compound, source, Néel temperature [K]
FeSn2, experimental, 384